Laboratory data

Researchers measured Ba2Ti9O20 (ceramic, at microwave frequency) and found that its static permittivity is 38.
When NH4H2AsO4 (tetragonal, in the basal plane, 298 K) is measured, the static permittivity is 75.
Researchers measured Al2O3 (R-3c, corundum, at 1 kHz to 1 GHz, in the basal plane, 293 K) and found that its static permittivity is 9.3.
Researchers measured CaCu3Ti3.8Fe0.2O12 and found that its static permittivity is 87.
When Bi4(SiO4)3 (I-43d, eulytite, 298 K) is measured, the static permittivity is 13.7.
When KCl is measured, the static permittivity is 4.85.
When Sm2O3 (film) is measured, the static permittivity is 15.5.
Researchers measured P (black phosphorus, E parallel x, extrapolated to zero frequency, along x, 80 K) and found that its static permittivity is 14.4.
Researchers measured TiO2 (P42/mnm, rutile, at 100 Hz, in the basal plane, 298 K) and found that its static permittivity is 87.3.
Researchers measured BeO (ceramic, α, at 1 MHz, 99.5% pure, density 2.90 g/cm3, 298 K) and found that its static permittivity is 6.7.
When CaEr0.5Nb0.5O3 (ceramic, microwave frequency) is measured, the static permittivity is 32.
When RbHSO4 (component 11, at 100 kHz, along a, 298 K) is measured, the static permittivity is 7.
Researchers measured Al2O3 (ceramic, at 1 MHz, 99% alumina) and found that its static permittivity is 9.8.
When Bi1.5ZnNb1.5O7 (film, rf sputtered at room temperature, gate insulator) is measured, the static permittivity is 51.
When Nb2O5 (film, 298 K) is measured, the static permittivity is 40.
When BeO (microwave substrate data) is measured, the static permittivity is 6.6.
When Pb0.80Ca0.20TiO3 (ceramic, poled, constant stress, perpendicular to poling axis, 298 K) is measured, the static permittivity is 131.
Researchers measured Ba3MgTa2O9 (ceramic, at 10.5 GHz) and found that its static permittivity is 25.
Researchers measured PbZr0.4Ti0.6O3 (film, epitaxial 600 nm film on SrTiO3 (100), at 17 kHz, zero bias field, along c) and found that its static permittivity is 170.
When CdS is measured, the static permittivity is 9.38.
When CaZrO3 (ceramic, at 5 GHz, 293 K) is measured, the static permittivity is 28.
When SrTiO3 (maximum value, at lowest temperature, 1.4 K) is measured, the static permittivity is 18000.
When Ba3ZnTa2O9 (ceramic, perovskite, at 2 GHz, commercial ceramic) is measured, the static permittivity is 29.
Researchers measured (NH4)2SO4 (deuterated (ND4), along c, 298 K) and found that its static permittivity is 9.